Laboratory data

According to lab measurements, K (printed as conductivity, 273 K) has a resistivity of 6.29 μΩ cm.

In the laboratory, YBa2Cu3O7 (conductivity, optical dc limit, along c, 298 K) shows a resistivity of 14300 μΩ cm.

In the laboratory, Cu0.879Au0.121 (350 K) shows a resistivity of 7.64 μΩ cm.

In the laboratory, Tl (residual resistivity subtracted, 150 K) shows a resistivity of 7.5 μΩ cm.

According to lab measurements, Nb0.5Ti0.5 (polycrystal, annealed 1000 C, water quenched, 300 K) has a resistivity of 70 μΩ cm.

In the laboratory, TiSi2 (bulk material, depends strongly on preparation) shows a resistivity of 18 μΩ cm.

According to lab measurements, TiB2 (along a, 293 K) has a resistivity of 6.6 μΩ cm.

According to lab measurements, WC has a resistivity of 19 μΩ cm.

In the laboratory, WSi2 (film, co-sputtered alloy film, sintered at 1000 C, 300 K) shows a resistivity of 70 μΩ cm.

According to lab measurements, Pt (film, thin-film sensor, unstrained, 298 K) has a resistivity of 30 μΩ cm.

According to lab measurements, ThC2 (1.07% free carbon, 298 K) has a resistivity of 30 μΩ cm.

In the laboratory, Pb (polycrystal, wire, given as conductivity, 288 K) shows a resistivity of 21.9 μΩ cm.